- C (graphite, pyrolytic, in the basal plane, 1000 K): thermal conductivity (experimental) 534 W/(m K)
- Au (99.9%, cold-drawn wire, 100 K): thermal conductivity (experimental) 310 W/(m K)